Values from experiment

CrO2 (film, 1.3 um film) | experimental | Curie temperature 391 K